formula, source, Seebeck coefficient [μV/K]
"Al (Fm-3m, fcc, 273 K)", measured, -1.6
Nd (100 K), measured, -4
Cr (273 K), measured, 18.8
"Os (older Pb reference scale, 273 K)", measured, -4.2
"CoP3 (polycrystal, 2.7e+19 carriers per cm³, skutterudite, p-type, hot-pressed, 97.5% dense, 298 K)", measured, 30
"Fe (older Pb reference scale, 200 K)", measured, 17
Pb (200 K), measured, -0.83
Ca (500 K), measured, 17.1
CeSi2, measured, -2.4
"Ru (orientation average, 200 K)", measured, -1.5
"W5SiB2 (I4/mcm, polycrystal, T2 phase, approximate value, 300 K)", measured, 0.85
"Ce3Pd20Si6 (Fm-3m, approximate value, somewhat above 20 K)", measured, 45
Pb (80 K), measured, -0.544
"La2C3 (I-43d, polycrystal, Pu2C3 type, 293 K)", measured, -1.9
"SrRuO3 (perovskite, 1200 K)", measured, 36
Pt (80 K), measured, 5.5
"Pd80Si20 (amorphous, 273 K)", measured, -1.8
"Ni0.76Al0.24 (polycrystal, nominal composition, 300 K)", measured, 9.9
"PbZn0.01Se (polycrystal, 3.5e+19 carriers per cm³, face-centred cubic, n-type, 300 K)", measured, -64
"NaCo2O4 (γ, approximate, metallic, Na content 1.0-1.2 by EDX, 300 K)", measured, 100
Mn3B4, measured, 4.8
"SrBa7Al16Si30 (1e+21 carriers per cm³, type I clathrate, n-type, 298 K)", measured, -30
"Cu3AsSe4 (2.7e+18 carriers per cm³, p-type, 300 K)", measured, 120
TiC0.59 (298 K), measured, -7.7
"PbTe0.99965I0.00035 (polycrystal, 5.4e+18 carriers per cm³, n-type, spark plasma sintered, 300 K)", measured, -175
"Y (along c, 150 K)", measured, -4.6
"Ag6.5Sb6.5Ge37Te50 (1.5e+21 carriers per cm³, rhombohedral, p-type, carrier density at 300 K, 300 K)", measured, 100
Nb (150 K), measured, 1.42
"Al13Co4 (orthorhombic o-Al13Co4, along a, 300 K)", measured, 18.6
"CoSbS (3.8e+18 carriers per cm³, 2 at% Bi added, n-type, 298 K)", measured, -459
Bi, measured, -79
"Ni (99.98% pure, 273 K)", measured, -18